{"formula": "Rh0.739Mo0.261 (P63/mmc, hcp, annealed at 1650 C)", "source": "experimental", "unit cell": "a = 2.728 Å, c = 4.35 Å"}
{"formula": "Ta2C (hexagonal, reaction layer in SiC/Ta/SiC diffusion-bonded joint)", "source": "experimental", "unit cell": "a = 3.101 Å, c = 4.931 Å"}
{"formula": "Ti40Mn49V11 (P63/mmc, C14 Laves)", "source": "experimental", "unit cell": "a = 4.88 Å, c = 7.98 Å"}
{"formula": "ZrPt3 (P63/mmc, D0_24)", "source": "experimental", "unit cell": "a = 5.63 Å, c = 9.21 Å"}
{"formula": "NiMnSb (F-43m, C1_b)", "source": "experimental", "unit cell": "a = 5.929 Å"}
{"formula": "Ni (Fm-3m, fcc, 298 K)", "source": "experimental", "unit cell": "a = 3.52 Å"}
{"formula": "CdZn2(PO4)2 (graftonite)", "source": "experimental", "unit cell": "a = 9.032 Å, b = 11.417 Å, c = 5.952 Å"}
{"formula": "Nb5Ga3 (I4/mcm, W5Si3 type)", "source": "experimental", "unit cell": "a = 10.32 Å, c = 5.06 Å"}